Experimental results

Measurements on V3Si yield a superconducting temperature of 18 K. By experiment, one obtains for Tl2Ba2Ca2Cu3O10 (zero resistance, highest reproducible) a superconducting temperature of 127 K. Measurements on YBa2Cu3O7 (film, zero resistance, post-annealed laser-deposited film, oxygen deficiency 0 to 0.2) yield a superconducting temperature of 91 K. Measurements on GdFeAsO0.75F0.25 (P4/nmm, ZrCuSiAs type) yield a superconducting temperature of 40 K. Measurements on Sr0.86Nd0.14CuO2 (n-type) yield a superconducting temperature of 40 K. By experiment, one obtains for Zr0.65Pd0.35 (amorphous, liquid quenched) a superconducting temperature of 3.5 K. Measurements on Y2Ba4Cu7O15 (orthorhombic) yield a superconducting temperature of 93 K. By experiment, one obtains for Bi2Sr2CaCu2O8 (Bi2212) a superconducting temperature of 91 K. Measurements on HgBa2Ca2Cu3O8 (Hg-1223, oxygen content nominal) yield a superconducting temperature of 135 K. Measurements on YBa2Cu3O7 (ceramic, orthorhombic, onset, approximate) yield a superconducting temperature of 90 K. By experiment, one obtains for ZrN (Fm-3m, B1) a superconducting temperature of 9.8 K. Measurements on Bi (amorphous, film, quench-condensed on substrate at 4.2 K) yield a superconducting temperature of 6 K. Measurements on PbS3Ta yield a superconducting temperature of 3 K. Measurements on TlBa2Ca5Cu6O15 yield a superconducting temperature of 105 K. Measurements on Tl0.5Bi0.5Sr2CaCu2O7 (P4/mmm, tetragonal) yield a superconducting temperature of 95 K. By experiment, one obtains for YBa2Cu3O6.92 (slightly underdoped, approximate) a superconducting temperature of 91 K. Measurements on CMo0.85Ta0.15 (Fm-3m, B1) yield a superconducting temperature of 8.9 K. By experiment, one obtains for HoMo6S8 (Chevrel phase, upper transition of re-entrant superconductor) a superconducting temperature of 1.8 K. By experiment, one obtains for Re (film, approximate, depends on film formation temperature) a superconducting temperature of 7 K. Measurements on Pd (disordered by low-temperature He+ irradiation; bulk not superconducting) yield a superconducting temperature of 3.2 K. By experiment, one obtains for LaPdSi3 (I4mm, BaNiSn3 type) a superconducting temperature of 2.6 K. Measurements on Pr0.5Pt4Ge12 (polycrystal, nominal composition, impurity phases present) yield a superconducting temperature of 7.7 K. Measurements on YBa2Cu3O7 (approximate value) yield a superconducting temperature of 93 K. By experiment, one obtains for Hg0.7Cr0.3Sr2CuO4 a superconducting temperature of 68 K.